Laboratory data

Measurements on GaP (F-43m, zincblende, deep acceptor, for Cr) yield a defect level below the conduction band of 1.2 eV.
By experiment, one obtains for SiC (P63mc, film, 6H, proposed assignment, another nonequivalent site, N-doped epilayer, irradiated, for Si vacancy) a defect level below the conduction band of 0.64 eV.
By experiment, one obtains for SiC (P63mc, 4H, donor, for Cr) a defect level below the conduction band of 0.18 eV.
By experiment, one obtains for GaAs (F-43m, zincblende, donor, for Se) a defect level below the conduction band of 0.0059 eV.
Measurements on Si (phosphorus-doped, for phosphorus-vacancy pair (E-center)) yield a defect level below the conduction band of 0.44 eV.
Measurements on Si (acceptor, (0/-), average of four assessments, for FeB pair) yield a defect level below the conduction band of 0.26 eV.
By experiment, one obtains for CdSe (film, electron trap, for selenium vacancy) a defect level below the conduction band of 0.14 eV.
Measurements on Ge (neutral Se level, double donor, for Se) yield a defect level below the conduction band of 0.27 eV.
By experiment, one obtains for Ge (second acceptor level (2-/-) of E centre, enthalpy of ionisation, corrected for capture barrier, for As-vacancy pair) a defect level below the conduction band of 0.245 eV.
By experiment, one obtains for Si (labelled D (electron trap), implanted impurity, for Ni) a defect level below the conduction band of 0.28 eV.
By experiment, one obtains for Si (for Ru) a defect level below the conduction band of 0.24 eV.
By experiment, one obtains for SiC (4H, donor, for N) a defect level below the conduction band of 0.052 eV.
By experiment, one obtains for NaCl (thermal ionization energy of the metastable shallow state, not the F center ground state, for F center with shallowly trapped extra electron (bound polaron)) a defect level below the conduction band of 0.22 eV.
Measurements on GaAs (donor, low-temperature-grown GaAs, EB4-related trap, for As antisite (As on Ga site)) yield a defect level below the conduction band of 0.65 eV.
By experiment, one obtains for Ge (double acceptor (-/2-), substitutional, not corrected for 0.050 eV capture barrier, for Fe) a defect level below the conduction band of 0.342 eV.
By experiment, one obtains for InP (deep acceptor, substitutional on In site, approximate, for Fe) a defect level below the conduction band of 0.64 eV.